Bi0.8La0.2FeO3 (ceramic, sextet 1, magnetically ordered, printed negative, for Fe, 298 K) was studied experimentally, and its quadrupole splitting equals 0.0269 mm/s.
Fe2O3 (α (haematite), octahedral Fe3+, magnetically split spectrum, for Fe, 298 K) was studied experimentally, and its quadrupole splitting equals 0.21 mm/s.